Laboratory data

Experiments find that Hg0.3Cd0.7Te ((111) face, I:KI:HBr etched surface, with Pt, 293 K) has a Schottky barrier for electrons of 0.69 eV.

Experiment gives GaAs ((110) face, n-type, metal deposited as atoms, Fermi level below CBM, with Co, 298 K) a Schottky barrier for electrons of 0.67 eV.

Experiments find that GaAs (film, 1e+16 carriers per cm³, MOCVD-grown GaAs, metal deposited in UHV, with Er) has a Schottky barrier for electrons of 0.74 eV.

Experiments find that Si (with Pd2Si) has a Schottky barrier for electrons of 0.74 eV.

Experiment gives Si ((111) face, n-type, epitaxial mixed A+B orientation, with NiSi2) a Schottky barrier for electrons of 0.66 eV.

Experiment gives GaN (P63mc, (0001) face, wurtzite, n-type, Ga-polar, effective barrier, with Pt) a Schottky barrier for electrons of 1.1 eV.

Experiments find that GaAs (n-type, Ti/Pt/Au contact, conventional cleaning in open air, with Ti) has a Schottky barrier for electrons of 0.78 eV.

Experiment gives ZnS (with Pt, 300 K) a Schottky barrier for electrons of 1.84 eV.